Values from experiment

Li2FeSiO4 (monoclinic P21) by measurement -> unit cell a = 8.23 Å, b = 5.02 Å, c = 8.23 Å
K2SO4 (P63/mmc, α, 847 K) by measurement -> unit cell a = 5.89 Å, c = 8.12 Å
Sb2Te3 by measurement -> unit cell a = 4.25 Å, c = 30.4 Å
Tl2Ba2CuO6 (tetragonal) by measurement -> unit cell a = 3.86 Å, c = 23.24 Å
SbSI (paraelectric, orthorhombic) by measurement -> unit cell a = 8.53 Å, b = 4.09 Å, c = 10.14 Å
La6NiGe2S14 (hexagonal) by measurement -> unit cell a = 10.3 Å
Cu2MgIn0.1Sn0.9Se4 (tetragonal) by measurement -> unit cell a = 5.71 Å, c = 11.4 Å
Ag2Te (cubic, high temperature modification) by measurement -> unit cell a = 6.6 Å
Ga6Pr (P4/nbm, Ga6Pu type) by measurement -> unit cell a = 6.01 Å, c = 7.64 Å
Pb2CoTeO6 (cubic) by measurement -> unit cell a = 8.01 Å
RbNCO (I4/mcm, tetragonal, 298 K) by measurement -> unit cell a = 6.35 Å, c = 7.38 Å
HfAu2 (I4/mmm, MoSi2 type) by measurement -> unit cell a = 3.53 Å, c = 8.66 Å